What is the bandgap of FePd3? It has none, as it is a metal. For Pd5Te, the bandgap is zero. For YPd2Pb, the bandgap is zero. For Pd16S7, the bandgap is zero.